Laboratory data

composition	unit cell (experimental)
CoRb(PO3)3 (orthorhombic)	a = 5.17 Å, b = 11.966 Å, c = 13.031 Å
CuFe2S3 (Fm-3m, isocubanite)	a = 5.303 Å